The band gap is 0.84 eV for CdTl₂Se₄, 0.3 eV for Bi₂Te₂Se, 2.28 eV for Cd₂P₂Se₆ and 2.25 eV for CuAlGeSe₄.